## TiN (average value)
Measured results
melting point: 2950 °C

## Na2SO4(H2O)10 (Glauber salt, hydrate dissolving in its water of hydration)
Measured results
melting point: 32 °C

## TeCl2
Measured results
melting point: 208 °C

## In2PbSb4Te4 (orthorhombic, incongruent, syntectic; variable-composition phase)
Measured results
melting point: 530 °C

## Ra
Measured results
melting point: 729 °C

## LiH (Fm-3m, NaCl type, 99.8% LiH)
Measured results
melting point: 688 °C

## ReSi (incongruent)
Measured results
melting point: 1880 °C

## Y2S3
Measured results
melting point: 1900 °C

## NpF6 (Pnma, triple point, under own vapour pressure)
Measured results
melting point: 55.1 °C

## KF
Measured results
melting point: 854 °C

## Pb
Measured results
melting point: 326.2 °C

## Ba2Hg9 (incongruent)
Measured results
melting point: 505 °C